Values from experiment

## UB2 (298 K)
Measured results
formation enthalpy: -162 kJ/mol

## CoCl2 (298 K)
Measured results
formation enthalpy: -317 kJ/mol

## CdSe
Measured results
formation enthalpy: -146 kJ/mol

## WCl6 (298.15 K)
Measured results
formation enthalpy: -594 kJ/mol

## PtBr3 (298 K)
Measured results
formation enthalpy: -121 kJ/mol

## CrF3 (298 K)
Measured results
formation enthalpy: -1170 kJ/mol

## Pt3Si
Measured results
formation enthalpy: -211 kJ/mol

## LiHF2
Measured results
formation enthalpy: -938 kJ/mol

## FeWO4 (298 K)
Measured results
formation enthalpy: -1180 kJ/mol

## Th3P4 (relative to white phosphorus, 298 K)
Measured results
formation enthalpy: -1200 kJ/mol

## NH4Cl (cubic, 298 K)
Measured results
formation enthalpy: -315 kJ/mol

## CrN (face centred cubic)
Measured results
formation enthalpy: -125 kJ/mol

## KClO3 (monoclinic, 298 K)
Measured results
formation enthalpy: -391 kJ/mol

## NaH (298 K)
Measured results
formation enthalpy: -57 kJ/mol

## Tl2O
Measured results
formation enthalpy: -175 kJ/mol

## BiOCl (tetragonal, 298 K)
Measured results
formation enthalpy: -367 kJ/mol